Laboratory data

## Ca24Al28O64 (I-43d, 2.3e+21 carriers per cm³, C12A7 electride, cubic, electride, conductivity)
Experimental results
resistivity: 666.7 μΩ cm